Laboratory data

GaAs (acceptor dopant, for Cd) | measured | activation energy of diffusion 2.43 eV
Fe (alpha, for C) | measured | activation energy of diffusion 0.87 eV
Bi (for Bi, along c) | measured | activation energy of diffusion 1.35 eV
Si (intrinsic diffusivity, used in concentration-dependent diffusion relations, for As) | measured | activation energy of diffusion 4.1 eV
Si (intrinsic, for P, 1223 to 1473 K) | measured | activation energy of diffusion 3.69 eV
GaAs (undoped starting material, excess As pressure, for Sn, 1123 to 1373 K) | measured | activation energy of diffusion 3.3 eV
Co (self-diffusion, for Co) | measured | activation energy of diffusion 2.9054 eV
NiO (bulk (lattice) diffusion, for Co) | measured | activation energy of diffusion 2.52 eV
GaAs (from diffusion depth squared over time, ZnO-SiO2 film source, for Zn) | measured | activation energy of diffusion 2.8 eV
Ti (β (bcc), low-temperature part of curved Arrhenius plot, near 1273 K, for Ti) | measured | activation energy of diffusion 1.43 eV
NaCl (single-vacancy contribution, for Cl, 793 to 1018 K) | measured | activation energy of diffusion 2.07 eV
Mo (for Fe, 1273 to 1623 K) | measured | activation energy of diffusion 3.59 eV
La2NiO4 (K2NiF4 type, oxygen-excess La2NiO4+d, for O, along c) | measured | activation energy of diffusion 0.22 eV
Pt (Fm-3m, fcc, second term of two-exponential fit, for Pt, 773 to 1998 K) | measured | activation energy of diffusion 4.05 eV
GaAs (for S) | measured | activation energy of diffusion 2.6 eV
Pd (fcc, approximate value, for H) | measured | activation energy of diffusion 0.26 eV